Measured properties

Researchers measured InAs (direct, 298 K) and found that its band gap is 0.35 eV. Researchers measured ZnGeAs2 and found that its band gap is 1.15 eV. Researchers measured Al2O3 and found that its band gap is 8.9 eV. When Ce3Pt3Bi4 (cubic Y3Au3Sb4 type, small hybridization gap, from transport, activation-type resistivity) is measured, the band gap is 0.01 eV.